Laboratory data

composition & method & optical gap [eV] \\
\hline
Cd0.96Zn0.04Te (film, polycrystalline, vacuum evaporated on glass, optical transmittance, 298 K) & experiment & 1.52 \\
ZnS (approximate, extrapolated to 0 K, optical absorption) & experiment & 3.75 \\
Sc2O3 & experiment & 5.4 \\
MnTe (P63/mmc, NiAs type, bulk, p-d transition) & experiment & 1.3 \\